Reported measurements

## LiYF4
Experimental results
Young's modulus: 85 GPa

## U (orthorhombic)
Experimental results
Young's modulus: 205 GPa

## Si3N4 (ceramic, hot isostatic pressed)
Experimental results
Young's modulus: 304 GPa

## Ag (Fm-3m, fcc)
Experimental results
Young's modulus: 82 GPa

## RuTa (P4/mmm, L1_0)
Experimental results
Young's modulus: 250 GPa

## TiB2 (film, columnar-grained coating)
Experimental results
Young's modulus: 405 GPa

## AlN (ceramic, hot pressed, 2% porosity)
Experimental results
Young's modulus: 344 GPa

## SiC (ceramic, density 3.0-3.15 g/cm3)
Experimental results
Young's modulus: 440 GPa

## SiC (ceramic, sintered SiC, 0% apparent porosity, 1473 K)
Experimental results
Young's modulus: 370 GPa

## Si3N4 (ceramic, sintered)
Experimental results
Young's modulus: 294 GPa

## ZnO (1/s11 at constant field, perpendicular to poling axis, along a)
Experimental results
Young's modulus: 127 GPa

## Al2O3
Experimental results
Young's modulus: 345 GPa

## Cu (cold-worked, 293 K)
Experimental results
Young's modulus: 126 GPa

## Ti (P63/mmc, polycrystal, α (hcp), 298 K)
Experimental results
Young's modulus: 109 GPa

## Ti (298 K)
Experimental results
Young's modulus: 108 GPa

## Ba2YbAlO5 (298 K)
Experimental results
Young's modulus: 109 GPa

## Fe (whisker, along its axis)
Experimental results
Young's modulus: 203 GPa

## SiO2 (film, MFI zeolite, pure-silica zeolite, seeded growth, polycrystalline)
Experimental results
Young's modulus: 43 GPa

## W (same maximum and minimum over directions, 298 K)
Experimental results
Young's modulus: 385 GPa

## Ir (static loading, 293 K)
Experimental results
Young's modulus: 517 GPa

## Si4Al2O2N6 (ceramic, β)
Experimental results
Young's modulus: 230 GPa

## Co0.5049Al0.4930 (Pm-3m, polycrystal, B2, 998 K)
Experimental results
Young's modulus: 243 GPa

## AlN (ceramic, typical polycrystalline ceramic, density 3.23 g/cm3)
Experimental results
Young's modulus: 315 GPa

## Cu (oxygen-free grade, 298 K)
Experimental results
Young's modulus: 117 GPa

## Cu (polycrystal, vacuum-melted, soft-annealed)
Experimental results
Young's modulus: 124 GPa

## Al (fcc, 298 K)
Experimental results
Young's modulus: 70 GPa

## W (wire, 99.95 wt.% W, 298 K)
Experimental results
Young's modulus: 405 GPa

## Ni0.5Zn0.5Fe2O4
Experimental results
Young's modulus: 180 GPa

## Fe3O4 (Fd-3m, (100) face, magnetite, indentation modulus, assuming Poisson's ratio 0.31, natural crystal, along [100])
Experimental results
Young's modulus: 174 GPa

## Al2O3 (ceramic)
Experimental results
Young's modulus: 375 GPa

## Ni (polycrystal, quasistatic, commercial heat-exchanger material, 300 K)
Experimental results
Young's modulus: 207 GPa

## TiB (reinforcing phase in titanium alloy)
Experimental results
Young's modulus: 371 GPa